Values from experiment

| formula | refractive index, measured |
|---|---|
| MgAl2O4 (ceramic) | 1.7 |
| CaCO3 (powder, pigment, mean index) | 1.6 |
| (ZrO2)0.85(Y2O3)0.15 (at 633 nm, cubic) | 2.2 |
| RbBr (at 248 nm) | 1.7 |